Reported measurements

compound, source, unit cell
C60 (fcc), measured, a = 14.17 Å
"Cu0.34Au0.21Zn0.45 (Fm-3m, powder, L2_1, quenched, nominal composition, 298 K)", measured, a = 6.07 Å
"ZrSe2 (P-3m1, 1T)", measured, "a = 3.77 Å, c = 6.16 Å"
Pb6Bi2S9 (aschamalmite), measured, "a = 13.71 Å, b = 4.09 Å, c = 31.43 Å"